When V2O5 (V 2p3/2, for V) is measured, the core-level binding energy is 517.6 eV. When Bi2Sr2CaCu2O8 (O 1s, intrinsic peak, for O) is measured, the core-level binding energy is 528.5 eV.